composition, source, density [g/cm³]
"Cu(UO2)2(AsO4)2(H2O)8 (P4/nmm, metazeunerite, calculated from X-ray cell)", experimental, 3.79
WO3 (298 K), experimental, 7.29
"MnSeI2 (cubic, black stable modification)", experimental, 4.48
"NaAlSi2O6 (jadeite, 298 K)", experimental, 3.33
LiAlSi2O6 (monoclinic), experimental, 3.188
PbCO3, experimental, 6.43
CaHPO4(H2O)2 (288 to 298 K), experimental, 2.31
"IrHo3I3 (P21/m, X-ray density, 293 K)", experimental, 7.952
"MnI2 (P-3m1, CdI2 type, from X-ray lattice parameters)", experimental, 5.01
"Cs2OsCl6 (Fm-3m, cubic)", experimental, 4.24
"Al (cubic, 293 K)", experimental, 2.7
"GdCrS3 (P21/c, monoclinic)", experimental, 5.29
"Al4.33(Si3Al)O10(OH)8 (C2, donbassite, 1a-2 polytype, natural mineral sample)", experimental, 2.63
"Pb5(AsO3)3Cl (P63, finnemanite)", experimental, 7.265
KMnPO4 (293 K), experimental, 3.2
NaCrSi2O6 (ureyite), experimental, 3.605